When Fe4Ti3SbO13(OH) (P21/m, at 589 nm, derbylite, middle principal value) is measured, the refractive index is 2.5.

When As2S3 (amorphous, at 1529.6 nm) is measured, the refractive index is 2.4.

When BaSiO3(H2O)6 (at 589 nm, least principal value) is measured, the refractive index is 1.5.

When Ag2S (at 589 nm) is measured, the refractive index is 3.5.

When MgSnCl6(H2O)6 (at 589 nm, greatest principal value) is measured, the refractive index is 1.6.

Researchers measured PbSO3 (at 589 nm, scotlandite, middle principal value) and found that its refractive index is 2.

When KAl2BSi3O10(OH)2 (at 589 nm, boromuscovite, natural, mixed 1M and 2M1 polytypes, least principal value) is measured, the refractive index is 1.6.

When CsBr (at 589 nm, eightfold-coordinated structure) is measured, the refractive index is 1.7.